Values from experiment

KPr(SO4)2 (powder, triclinic) | measured | unit cell a = 6.938 Å, b = 5.389 Å, c = 8.488 Å
CsFeF4(H2O)2 (I2/a setting, 298 K) | measured | unit cell a = 9.066 Å, b = 6.731 Å, c = 10.272 Å
KB6 (Pm-3m, CaB6 type, 300 K) | measured | unit cell a = 4.232 Å
Tb(Rh0.85Ru0.15)4B4 (I41/acd, LuRu4B4 type) | measured | unit cell a = 7.49 Å, c = 14.898 Å
Ag3Sn | measured | unit cell a = 2.99 Å, c = 4.81 Å
GaEr3S6 (orthorhombic) | measured | unit cell a = 10.36 Å, b = 13.17 Å, c = 6.4 Å
Mg2SnSe4 (orthorhombic) | measured | unit cell a = 13.41 Å, b = 7.87 Å, c = 6.43 Å
YbFe0.75Mo0.25O3 (orthorhombic) | measured | unit cell a = 5.252 Å, b = 5.543 Å, c = 7.554 Å
Mn2SiSe4 (orthorhombic) | measured | unit cell c = 6.244 Å
ThGeO4 (I41/amd, zircon (β), thermally prepared) | measured | unit cell a = 7.231 Å
ZnO (P63mc, film, wurtzite, Al-doped, Al/Zn 0.01, sol-gel, annealed at 600 C) | measured | unit cell a = 3.242 Å, c = 5.2 Å
Ti3(Sb0.8Ti0.2) (P63/mmc, DO19) | measured | unit cell a = 5.96 Å, c = 4.8 Å
Ta2O5 (P6/mmm, δ') | measured | unit cell a = 7.16 Å, c = 11.52 Å
Ni50Mn25Ga20Fe5 (Fm-3m, polycrystal, L2_1 austenite, as-spun fibre, nominal composition, coexisting with martensite, 298 K) | measured | unit cell a = 5.824 Å
Cu2CdGeTe4 (tetragonal) | measured | unit cell c = 11.906 Å
TlBa2Ca2Cu3O9 (P4/mmm, some Tl on Ca site) | measured | unit cell a = 3.853 Å, c = 15.913 Å
Cs3GaAs2 (monoclinic) | measured | unit cell a = 11.371 Å, b = 8.857 Å, c = 19.46 Å
Bi2Sr2CaCu2O8 (Bi-2212, fibre grown from Bi-rich melt) | measured | unit cell a = 5.384 Å, b = 5.397 Å, c = 30.809 Å
Ca4Fe14O25 (α, hexagonal) | measured | unit cell a = 6 Å, c = 95 Å
Ga (stable form, A11) | measured | unit cell a = 4.524 Å, b = 7.661 Å, c = 4.523 Å
Ca5(PO4)3F (fluorapatite, synthetic) | measured | unit cell a = 9.372 Å, c = 6.886 Å
La0.67Ba0.33Mn0.95Ti0.05O3 (film, tetragonal perovskite, pseudocubic cell, 97 nm epitaxial film strained on SrTiO3(001)) | measured | unit cell c = 3.935 Å
HfV2 (Fd-3m, MgCu2 type) | measured | unit cell a = 7.397 Å
PbPr3Nb6Cl15O6 (powder, cubic) | measured | unit cell a = 14.147 Å